The bandgap in SrCdGeS4 amounts to about 2.6 eV. Ti5Ge3 is a metallic conductor, and has no bandgap.